Experimental results

As measured, SiO2 (liquid metal, with Ni) is found to have a work of adhesion of 1.02 J/m².
SiO2 (liquid Si, in Ar, with Si, 1723 K) was studied experimentally, and its work of adhesion equals 0.869 J/m².
Mo2C (liquid metal, nonreactive, with Cu, 1373 K) was studied experimentally, and its work of adhesion equals 2.5 J/m².
As measured, C ((100) face, diamond, liquid metal, face roughness Ra 0.010 um, with Au, 1373 K) is found to have a work of adhesion of 0.089 J/m².
C (graphite, liquid metal, with Ge, 1273 K) was studied experimentally, and its work of adhesion equals 0.1 J/m².
Al2O3 (liquid metal, with Cu, 1423 K) was studied experimentally, and its work of adhesion equals 0.49 J/m².
As measured, W2B5 (liquid metal, with Co) is found to have a work of adhesion of 1.68 J/m².
As measured, NiO (liquid metal, with Cu, 1373 K) is found to have a work of adhesion of 0.99 J/m².
Al2O3 (liquid metal, with Au, 1373 K) was studied experimentally, and its work of adhesion equals 0.265 J/m².
As measured, TiO1.14 (liquid metal, from contact angle, with Cu, 1423 K) is found to have a work of adhesion of 1.46 J/m².
BeO (ceramic, liquid Si, hydrogen atmosphere, with Si, 1723 K) was studied experimentally, and its work of adhesion equals 0.76 J/m².
C (graphite, liquid alloy, with Cu0.994Cr0.006, 1423 K) was studied experimentally, and its work of adhesion equals 1.38 J/m².
C (graphite, liquid metal, with Sb, 1173 K) was studied experimentally, and its work of adhesion equals 0.085 J/m².
Al2O3 (liquid metal, with Al) was studied experimentally, and its work of adhesion equals 0.95 J/m².
BN (hexagonal, liquid metal, with Co, 1773 K) was studied experimentally, and its work of adhesion equals 3.1 J/m².
ZrO2 (liquid metal, in Ar + H2, with Fe) was studied experimentally, and its work of adhesion equals 1.37 J/m².
MgO ((100) face, solid metal particles, ultrahigh vacuum, with Pb) was studied experimentally, and its work of adhesion equals 0.57 J/m².
As measured, C (graphite, liquid metal, with Al, 1073 K) is found to have a work of adhesion of 0.07 J/m².
Al2O3 (liquid metal, at metal's melting point, with Hg) was studied experimentally, and its work of adhesion equals 0.255 J/m².
As measured, Al2O3 (liquid metal, high vacuum or neutral gas, with Pb, 1173 K) is found to have a work of adhesion of 0.215 J/m².
C (graphite, liquid metal, nonreactive, with Cu, 1373 K) was studied experimentally, and its work of adhesion equals 0.315 J/m².
Al2O3 (sapphire, liquid metal, Ti-rich reaction layer at interface, corrected to 1500 C, with Ni0.9901Ti0.0099, 1773 K) was studied experimentally, and its work of adhesion equals 1.64 J/m².
Al2O3 (polycrystal, sintered at 1000 C in air, with Au) was studied experimentally, and its work of adhesion equals 0.53 J/m².
SiO2 (liquid metal, in ultrahigh vacuum, with Sn, 505 K) was studied experimentally, and its work of adhesion equals 0.253 J/m².
C (diamond, liquid metal, with Pb, 1273 K) was studied experimentally, and its work of adhesion equals 0.263 J/m².
SiC (ceramic, liquid metal with 34.5 at% Si, reaction-bonded SiC, with Ge, 1473 K) was studied experimentally, and its work of adhesion equals 1.168 J/m².
C (graphite, liquid metal, with Bi, 1073 K) was studied experimentally, and its work of adhesion equals 0.095 J/m².
Al2O3 (liquid metal, with Ga, 1173 K) was studied experimentally, and its work of adhesion equals 0.345 J/m².
Al2O3 (R-3c, (0001) face, α, liquid metal, in vacuum, with Al) was studied experimentally, and its work of adhesion equals 0.89 J/m².
Al2O3 (R-3c, (0001) face, α, liquid metal, in He, with Si) was studied experimentally, and its work of adhesion equals 0.875 J/m².
As measured, MgO ((111) face, liquid metal, from contact angle, with Bi, 873 K) is found to have a work of adhesion of 0.052 J/m².
Al2O3 (R-3c, α, with Al) was studied experimentally, and its work of adhesion equals 1.13 J/m².